| Material | Band-gap energy (eV) |
|---|---|
| LaPt3Si | 0 |
| W5SiB2 | 0 |
| Y4S3(Si2O7) | 3.6 |
| triuranium disilicide (U3Si2) | 0 |